Laboratory data

By experiment, one obtains for Ca2B5O9Cl(H2O) (at 589 nm, parahilgardite, single listed value) a refractive index of 1.6.
By experiment, one obtains for Ta2O5 (film, sol-gel film) a refractive index of 2.
Measurements on Co3(PO4)2(H2O)8 (at 589 nm, middle principal value) yield a refractive index of 1.6.
By experiment, one obtains for CsBr (at 2000 nm, 80 K) a refractive index of 1.7.